Experimental results

KH2AsO4 (tetragonal) by measurement -> piezoelectric coefficient d36 19 pC/N
NaNH4SeO4(H2O)2 (phase I, orthorhombic, 298 K) by measurement -> piezoelectric coefficient d36 10 pC/N